SrCr0.5Ta0.5O3 (perovskite, cubic or pseudocubic cell) by measurement -> unit cell a = 3.94 Å